Experimental results

| composition | density [g/cm³], experimental |
|---|---|
| K2SO4 (Pnma, arcanite, synthetic, calculated from X-ray cell) | 2.7 |
| MgSiO3 (Pbcn, protoenstatite, theoretical density) | 3.1 |
| SmN (Fm-3m, NaCl type) | 8.5 |
| Ca (0 K) | 1.5 |
| Pb5Sb8S17 (plagionite, natural mineral, specific gravity) | 5.6 |
| NaZr2(PO4)3 (R-3c, ceramic, X-ray density) | 3.2 |
| As (298 K) | 5.8 |
| TiO2 (I41/amd, powder, anatase, pigment, given as specific gravity) | 3.9 |
| SiO2 (amorphous, permanently densified by prior compression at 20 GPa) | 2.6 |
| Pu (γ, 483 K) | 17 |
| FeCr2O4 (cubic, 298 K) | 5 |
| Li3N (P6/mmm, hexagonal) | 1.3 |
| AgCuSe (eucairite, orthorhombic, 298 K) | 7.9 |
| NaF (298 K) | 2.8 |
| TlFe(SO4)2(H2O)12 (alum) | 2.4 |
| Pd85Si15 (amorphous, glass, 14.5 at% Si) | 11 |